Measured properties

Experiments find that AlAs (longitudinal) has an electron mass of 0.97 m_e.
Experiments find that Ge (Fd-3m, diamond, density-of-states, 4 K) has an electron mass of 0.55 m_e.
Experiments find that GaN has an electron mass of 0.2 m_e.
Experiments find that Ba8Ga16Si30 (density-of-states, 298 K) has an electron mass of 2.2 m_e.
Experiments find that Mg2Sn has an electron mass of 1.17 m_e.
Experiments find that In2O3 (density-of-states) has an electron mass of 0.35 m_e.
Experiment gives ZnTe (cubic) an electron mass of 0.122 m_e.
Experiment gives Mg2Si (Fm-3m, antifluorite) an electron mass of 0.5 m_e.